BeO (298 to 973 K) was studied experimentally, and its linear thermal expansion coefficient equals 8.1 10⁻⁶/K.

As measured, ZrZn2 (polycrystal, 44.9 K) is found to have a linear thermal expansion coefficient of 4.29 10⁻⁶/K.

Li6PS5Cl (F-43m, powder, argyrodite) was studied experimentally, and its linear thermal expansion coefficient equals 34 10⁻⁶/K.

As measured, Ni (Fm-3m, fcc, 273 to 373 K) is found to have a linear thermal expansion coefficient of 13.3 10⁻⁶/K.

CaF2 (316 K) was studied experimentally, and its linear thermal expansion coefficient equals 19.36 10⁻⁶/K.

As measured, BeAl2O4 (chrysoberyl, along normal to optic axial plane, 313 K) is found to have a linear thermal expansion coefficient of 6.02 10⁻⁶/K.

As measured, Ti3AlCN (average over a and c axes) is found to have a linear thermal expansion coefficient of 7.8 10⁻⁶/K.

As measured, Y3Al5O12 (garnet, doped with 0.725 wt% Nd, along [100], 273 to 523 K) is found to have a linear thermal expansion coefficient of 8.2 10⁻⁶/K.

Y2(MoO4)3 (orthorhombic, along c, 298 to 1073 K) was studied experimentally, and its linear thermal expansion coefficient equals -10.04 10⁻⁶/K.

Ag0.709Cd0.291 (polycrystal, well-annealed, provisional values, 30 wt% Cd, 293 K) was studied experimentally, and its linear thermal expansion coefficient equals 23.2 10⁻⁶/K.

Zn (273 to 373 K) was studied experimentally, and its linear thermal expansion coefficient equals 30.1 10⁻⁶/K.

CuInSe2 (I-42d, chalcopyrite, along c) was studied experimentally, and its linear thermal expansion coefficient equals 8 10⁻⁶/K.

BaTiO3 (mean linear coefficient, 193 to 273 K) was studied experimentally, and its linear thermal expansion coefficient equals 5 10⁻⁶/K.

As measured, Tl (100 K) is found to have a linear thermal expansion coefficient of 23.7 10⁻⁶/K.

W2B5 (hexagonal) was studied experimentally, and its linear thermal expansion coefficient equals 7.8 10⁻⁶/K.

As measured, Mg (average of a and c axes, 293 K) is found to have a linear thermal expansion coefficient of 26 10⁻⁶/K.